Measured properties

When Cr (incommensurate spin structure) is measured, the magnetic order is antiferromagnetic. Researchers measured Co (P63/mmc, hcp, bulk) and found that its magnetic order is ferromagnetic. When FePS3 (antiferromagnetic within layers) is measured, the magnetic order is antiferromagnetic. When Ni2MnGa0.5Al0.5 (Fm-3m, L2_1, annealed at 673 K) is measured, the magnetic order is ferromagnetic. When MnS (fcc lattice of magnetic ions) is measured, the magnetic order is antiferromagnetic. Researchers measured K2CuF4 and found that its magnetic order is ferromagnetic. When MnNi (Fm-3m, γ) is measured, the magnetic order is antiferromagnetic. Researchers measured Fe0.36Pt0.64 (polycrystal) and found that its magnetic order is ferromagnetic. Researchers measured PrBa2Cu3O7 (rare-earth moments, k=[1/2,1/2,1/2]) and found that its magnetic order is antiferromagnetic. When UB2C (β) is measured, the magnetic order is ferromagnetic. When HoAl2 is measured, the magnetic order is ferromagnetic. Researchers measured GdBaCo2O5.5 and found that its magnetic order is antiferromagnetic. Researchers measured ZrMnP and found that its magnetic order is ferromagnetic. Researchers measured Ce1.2Mo6S8 (ceramic, Chevrel phase) and found that its magnetic order is antiferromagnetic. Researchers measured Cr0.5Co0.5Ge4 (powder, pseudo-tetragonal, beta-NiHg4-related, weak itinerant ferromagnet) and found that its magnetic order is ferromagnetic. When YNiO3 (perovskite) is measured, the magnetic order is antiferromagnetic.